{"formula": "Fe (Im-3m, bcc, along [100], 298 K)", "source": "lab-measured", "saturation magnetostriction [10⁻⁶]": 24}
{"formula": "CoFe2O4 (ceramic, sintered, magnetic-field annealed, measured parallel to annealing field)", "source": "lab-measured", "saturation magnetostriction [10⁻⁶]": -273}
{"formula": "CoFe2O4 (along [100])", "source": "lab-measured", "saturation magnetostriction [10⁻⁶]": -590}
{"formula": "Ni0.99Co0.01Fe2O4", "source": "lab-measured", "saturation magnetostriction [10⁻⁶]": -26}
{"formula": "Mn0.75Fe2.25O4 (Fd-3m, spinel, along [111], 293 K)", "source": "lab-measured", "saturation magnetostriction [10⁻⁶]": 27}
{"formula": "Fe56Co7Ni7Zr8Ta2B20 (amorphous, bulk metallic glass, annealed 300 s at 800 K)", "source": "lab-measured", "saturation magnetostriction [10⁻⁶]": 14}
{"formula": "Co0.638Fe0.362 (polycrystal, in a field of 1.12e5 A/m; composition converted from wt%)", "source": "lab-measured", "saturation magnetostriction [10⁻⁶]": 120}
{"formula": "Ni (commercial-purity nickel grade Ni6)", "source": "lab-measured", "saturation magnetostriction [10⁻⁶]": -36}
{"formula": "Co0.1Fe2.9O4 (powder, inverse spinel)", "source": "lab-measured", "saturation magnetostriction [10⁻⁶]": 18}
{"formula": "Co0.5Fe0.5 (along [111], 293 K)", "source": "lab-measured", "saturation magnetostriction [10⁻⁶]": 41}
{"formula": "Fe0.512Ni0.488 (polycrystal, fcc, 50 wt% Ni, 293 K)", "source": "lab-measured", "saturation magnetostriction [10⁻⁶]": 24.3}
{"formula": "Fe77B15Si8 (amorphous, film, as-deposited, rf sputtered on glass)", "source": "lab-measured", "saturation magnetostriction [10⁻⁶]": 41.3}
{"formula": "Fe0.81Al0.19 (polycrystal, longitudinal)", "source": "lab-measured", "saturation magnetostriction [10⁻⁶]": 60}
{"formula": "Fe0.362Co0.638 (65 wt% Co)", "source": "lab-measured", "saturation magnetostriction [10⁻⁶]": 90}
{"formula": "Mn0.4Co0.6Fe2O4 (along [111], 298 K)", "source": "lab-measured", "saturation magnetostriction [10⁻⁶]": 65}
{"formula": "Y3Fe5O12 (Ia-3d, garnet, along [111])", "source": "lab-measured", "saturation magnetostriction [10⁻⁶]": -2.8}